Measured properties

composition & method & Néel temperature [K] \\
\hline
DyAu2Si2 & experiment & 7 \\
Mn (I-43m, polycrystal, α) & experiment & 96 \\
EuTiO3 & experiment & 5.5 \\
Mn0.85Ir0.15 & experiment & 650 \\
Nd2CuO4 (ordering of Nd sublattice only, approximate, for Nd) & experiment & 1.5 \\
Ta2Mn4O9 (corundum type) & experiment & 104 \\
ScMnO3 & experiment & 120 \\
Tb0.928Y0.072Sb & experiment & 13 \\
HoPd2Sn (Fm-3m, L2_1 (Heusler)) & experiment & 4.2 \\
Sr2NiWO6 (bulk form) & experiment & 54 \\
Sr1.9Nd1.1Mn2O7 (n=2 Ruddlesden-Popper, nominal composition, sample contains two similar n=2 phases) & experiment & 100 \\
LaFeO3 (film, epitaxially strained film on SrTiO3(001), from mean-field extrapolation of XMLD contrast to zero) & experiment & 670 \\
Y2Ru2O7 (Fd-3m, pyrochlore, Ru sublattice ordering) & experiment & 75 \\
K2MnF4 & experiment & 43.9 \\
DyIr2Si2 (I) & experiment & 40 \\
DyCrO3 (perovskite) & experiment & 146 \\
ZnFe2O4 & experiment & 10 \\
Pb2Sr2Tb0.5Ca0.5Cu3O8 (Tb ordering) & experiment & 4 \\
Eu (Im-3m, bcc) & experiment & 90 \\
FeTiO3 & experiment & 56 \\
Co2AlO4 (spinel) & experiment & 30 \\
Mn3.17Pt0.83 & experiment & 430 \\
Nd2GaSbO7 & experiment & 1.16 \\
Fe1.068Te (Fe sublattice ordering) & experiment & 67 \\